Some typical values of the band gap are 6.2 eV for Al23O27N5 and 2.29 eV for Na2Ga2SnS6.